compound, source, resistivity [μΩ cm]
"Fe (commercial purity, typical)", experimental, 9
"U (α, along [100], 298 K)", experimental, 36.4
ZrB2, experimental, 7.8
"Tm (at normal temperature, along c)", experimental, 46
Fe (99.9% purity), experimental, 10
NbB (300 K), experimental, 40
Ag0.5968Pd0.4032 (400 K), experimental, 22
Na (298 K), experimental, 4.76